Values from experiment

## SiO2 (β quartz, 873 K)
Measured results
elastic constant C12: 19 GPa

## NaCl (extrapolated to 0 K, 0 K)
Measured results
elastic constant C12: 11 GPa

## Sb (298 K)
Measured results
elastic constant C12: 31 GPa

## Al (cubic, 298 K)
Measured results
elastic constant C12: 61 GPa

## Cu2MnAl (bcc, 298 K)
Measured results
elastic constant C12: 97 GPa

## KBr (extrapolated to 0 K, 0 K)
Measured results
elastic constant C12: 5.6 GPa

## BaTiO3 (perovskite, ferroelectric, constant electric field, 298 K)
Measured results
elastic constant C12: 107 GPa

## Pb0.9823Tl0.0177 (296 K)
Measured results
elastic constant C12: 42 GPa

## Ca
Measured results
elastic constant C12: 18 GPa

## SiO2 (α quartz, constant electric field)
Measured results
elastic constant C12: 7 GPa

## Si (798 K)
Measured results
elastic constant C12: 61 GPa

## ZnS (F-43m, sphalerite, 298 K)
Measured results
elastic constant C12: 65 GPa